Band gap
- Sr₄Sc₂O₆Ni₂P₂: 0 eV
- Zn(OH)F: 3.6 eV